Reported measurements

compound	Schottky barrier for electrons (measured) [eV]
Si ((001) face, n-type, epitaxial {110} silicide, laterally homogeneous, image-force lowering not corrected, with CoSi2)	0.58
ZnO (nonpolar face, vacuum cleaved, with Cu)	0.45
MoS2 (effective barrier, n-type exfoliated flake, back-gated transistor contact, no interlayer, with Au)	0.12
SiO2 (amorphous, film, with Au, 298 K)	3.94
GaAs ((110) face, n-type, clean UHV-cleaved surface, unannealed, with Cr, I-V)	0.66
Si (n-type, about 0.5 ohm cm, with Al)	0.7
SiC (P63mc, (0001) face, 4H, as-grown epitaxial graphene contact with buffer layer, Si-face, with C)	0.55
GaP (n-type, with Pt)	1.52
SiC (P63mc, film, 4H, n-type epilayer 50 um, with Ni, 298 K)	2
GaAs (with Mg)	0.62
Si (n-type, with Os, 300 K)	0.7
Si (back-sputtered surface, with PtSi, 300 K)	0.85
SiC (n-type; average where reported values spread, with Au, 300 K)	1.4
Ge (n-type, with Pt)	0.58
Si (n-type, approximate value, with PtSi)	0.9
GaN (film, 1e+18 carriers per cm³, effective barrier, n+ GaN, conventional HCl/buffered HF clean, interfacial native oxide, with Pt)	0.81
Si (n-type Si, with Pd2Si)	0.71
Si (n-type, with Pb, 300 K)	0.6
GaAs (with Ta, 300 K)	0.85
GaAs (n-type, thick Ga, with Ga)	0.99
InP ((100) face, 4e+16 carriers per cm³, n-type, chemically etched surface, after annealing cycles at 250 C, approximate, with Au, 298 K)	0.45
GaP (with Al, 300 K)	1.05
GaAs ((110) face, with Cs)	0.7
ZnSe (n-type; average where reported values spread, with Pb, 300 K)	1.15
GaP (n-type, highest reported value, with Ti, 300 K)	1.12
ZnO (n-type, sputtered W, annealed at 700 C, no ozone cleaning, with W)	0.45
GaAs ((100) face, n-type, S at interface, with Ag)	0.99
ZnO (chemically cleaned, with Au)	0.67
InP (1e+16 carriers per cm³, oxidised surface with thin interfacial oxide, ideality factor 1.48, with Au, 298 K)	0.76
GaAs (vacuum-cleaved surface, with Au, 298 K)	0.9
GaAs (film, 1e+16 carriers per cm³, MOCVD-grown GaAs, metal deposited in UHV, with Cd)	0.82
GaN (n-type, chemically cleaned, air-exposed, with Fe)	0.85